{"formula": "CdSe", "source": "measured", "exciton binding energy [meV]": 15}
{"formula": "ZnS (F-43m, zincblende, exciton Rydberg)", "source": "measured", "exciton binding energy [meV]": 38}
{"formula": "C (Fd-3m, diamond, exciton Rydberg)", "source": "measured", "exciton binding energy [meV]": 80}
{"formula": "GaN (P63mc, wurtzite, A exciton, 10 K)", "source": "measured", "exciton binding energy [meV]": 25}
{"formula": "ZnTe (F-43m, zincblende, exciton Rydberg)", "source": "measured", "exciton binding energy [meV]": 13}
{"formula": "Cu2O (approximate)", "source": "measured", "exciton binding energy [meV]": 140}
{"formula": "ZnO (P63mc, wurtzite, A exciton)", "source": "measured", "exciton binding energy [meV]": 59.7}
{"formula": "ZnO (P63mc, zincite, A valence band, 15 to 300 K)", "source": "measured", "exciton binding energy [meV]": 65}
{"formula": "ZnO (point group C6v)", "source": "measured", "exciton binding energy [meV]": 60.8}
{"formula": "Cu2O (yellow series, from fit to n ≥ 2 lines, 2 K)", "source": "measured", "exciton binding energy [meV]": 96.7}
{"formula": "ZnO (B exciton)", "source": "measured", "exciton binding energy [meV]": 59}
{"formula": "CdTe", "source": "measured", "exciton binding energy [meV]": 10}
{"formula": "Ga0.47In0.53As (film, free exciton, lattice matched to InP)", "source": "measured", "exciton binding energy [meV]": 2.1}
{"formula": "ZnO (film, C exciton, epitaxial on sapphire, 295 K)", "source": "measured", "exciton binding energy [meV]": 48.9}
{"formula": "Cu2O (approximate value)", "source": "measured", "exciton binding energy [meV]": 140}
{"formula": "GaN (A exciton ground state)", "source": "measured", "exciton binding energy [meV]": 26}